Values from experiment

Measurements on Al (293 K) yield a thermal conductivity of 238.4 W/(m K).
By experiment, one obtains for Cu0.381Ni0.619 (composition converted from weight %, 373.15 K) a thermal conductivity of 25.6 W/(m K).
Measurements on Ag6.5Sb6.5Ge37Te50 (300 K) yield a thermal conductivity of 1.7 W/(m K).
By experiment, one obtains for Zn (polycrystal, pure, soft, cast, 683 K) a thermal conductivity of 96 W/(m K).
Measurements on GaAs (5e+16 carriers per cm³, high purity n-type, 300 K) yield a thermal conductivity of 43.97 W/(m K).
By experiment, one obtains for W (pure crystal, 83.2 K) a thermal conductivity of 232 W/(m K).
By experiment, one obtains for Ag (polycrystal, 99.90 wt% min purity) a thermal conductivity of 419 W/(m K).
By experiment, one obtains for Fe2O3 (haematite, in the basal plane, 298 K) a thermal conductivity of 14.7 W/(m K).